Ca (atomisation enthalpy at 298.15 K, 298 K) by measurement -> cohesive energy 178.2 kJ/mol
K (Im-3m, bcc, enthalpy of atomisation) by measurement -> cohesive energy 89 kJ/mol
Mo (bcc, standard enthalpy of atomization, 298 K) by measurement -> cohesive energy 658 kJ/mol
MgO (298 K) by measurement -> cohesive energy 998.57 kJ/mol